Reported measurements

According to lab measurements, PuF6 has a heat of fusion of 19 kJ/mol.

According to lab measurements, Pb has a heat of fusion of 4.8 kJ/mol.

In the laboratory, Ne (solid) shows a heat of fusion of 0.34 kJ/mol.

According to lab measurements, NaCl (cubic) has a heat of fusion of 28 kJ/mol.

In the laboratory, K2Si2O5 shows a heat of fusion of 35 kJ/mol.

According to lab measurements, NbBr5 has a heat of fusion of 24 kJ/mol.

According to lab measurements, NaI has a heat of fusion of 24 kJ/mol.

According to lab measurements, NaCl has a heat of fusion of 29 kJ/mol.

According to lab measurements, Re has a heat of fusion of 34 kJ/mol.

According to lab measurements, TlI has a heat of fusion of 15 kJ/mol.

In the laboratory, CaAl2Si2O8 (anorthite) shows a heat of fusion of 123 kJ/mol.

According to lab measurements, CaBr2 has a heat of fusion of 29 kJ/mol.